Task: give the experimental result for Y4Si2O7N2 (J-phase, YAM type, monoclinic).
Answer: monoclinic angle β 111 °